The band gap of IrOs3 is 0 eV, as it is metallic. OsMo is a metal (Eg = 0 eV).